Reported measurements

Measurements on KAl3Si3O10(OH)2 (muscovite) yield a birefringence of 0.042.